compound	electron mass (measured) [m_e]
HgTe (1.4e+18 carriers per cm³, n-type, at the Fermi level, 85 K)	0.054
CdS (P63mc, wurtzite, 300 K)	0.21
GaInP2 (film, partially ordered, from linear shift of interface free-electron to acceptor line in GaAs/GaInP2 heterostructure)	0.08
PbTe (transverse)	0.03
InSb (4e+18 carriers per cm³, n-type, optical mass at high carrier concentration, raised by nonparabolicity, 298 K)	0.041
AgBr (Fm-3m, NaCl structure, band mass, without polaron correction)	0.22
Bi2Te3 (300 K)	0.4
ZnTe (average weighted mass)	0.12
PbTe (band edge, L valley, T <= 8 K, transverse)	0.024
In2O3	0.3
SiC (α, averaged effective mass)	0.6
GaAs (5e+15 carriers per cm³, 110 to 310 K)	0.07
GaAs (bare band mass, polaron enhancement excluded)	0.066
CdS	0.204
ZnO (hexagonal (C6v))	0.28
InSb (at zone centre, band edge)	0.0155
Si (X valley, longitudinal, 298 K)	0.92
Bi0.95Sb0.05 (principal mass m2, along axis 2)	0.75
Si (single effective value)	1.1
AlAs (F-43m, zincblende, longitudinal)	1.11
SiC (6H, along c, 300 K)	2
PbTe (Fm-3m, rock-salt, L-point conduction band minimum, relative to <111>, longitudinal)	0.24
GaAs (F-43m, zincblende)	0.06
InAs (Γ conduction band minimum)	0.024